Laboratory data

Mg2Si2O6 (P21/c, clinoenstatite P21/c) by measurement -> bulk modulus 111 GPa
LiI (cubic, from single-crystal elastic constants, 295 K) by measurement -> bulk modulus 19 GPa
SrSe (6-coordinated) by measurement -> bulk modulus 45 GPa
Ta (Birch equation fit, 300 K) by measurement -> bulk modulus 212 GPa